Reported measurements

composition & method & Knoop hardness [GPa] \\
\hline
Si3N4 (ceramic, hot-pressed) & experiment & 17.2 \\
HfB2 (P6/mmm, C32, 160 g load) & experiment & 37.3 \\
Al2O3 (ceramic, hot pressed, typical value) & experiment & 15.2 \\
Mo2C (hexagonal) & experiment & 16.7 \\
SiC (P63mc, 4H) & experiment & 28.8 \\
CaCO3 (R-3c, calcite) & experiment & 1.35 \\
AlAs & experiment & 5 \\
ZrB2 & experiment & 22.5 \\
Si3N4 (ceramic, hot pressed) & experiment & 14.7 \\
PtCo (ordered) & experiment & 4.1 \\
MoB & experiment & 23 \\
SiC (green abrasive grain, 12 grit) & experiment & 27.9 \\
TiC & experiment & 28 \\
LaB6 (polycrystal, load 980 mN) & experiment & 20.79 \\
Ca5(PO4)3F (apatite) & experiment & 4.3 \\
SiC (ceramic, load 9.81 N, hot pressed, grade SiC-N) & experiment & 20.2 \\